[experimental] ZrO2 (average index): refractive index = 2.2
[experimental] CdS (P63mc, wurtzite, average between LO phonon and gap (n infinity), 298 K): refractive index = 2.3
[experimental] LaSF (at 589 nm, middle principal value): refractive index = 2.1
[experimental] SiO2 (amorphous, at 185.5 nm, fused quartz, 298 K): refractive index = 1.6
[experimental] BaTiO3 (at 589 nm, least principal value): refractive index = 2.4
[experimental] MgO (polycrystal, at 4300 nm, hot-pressed): refractive index = 1.7
[experimental] Be2(OH)BO3 (Pbca, at 589 nm, hambergite, least principal value): refractive index = 1.6
[experimental] PbWO4 (I41/a, at 589 nm, stolzite, relative to air, along c): refractive index = 2.2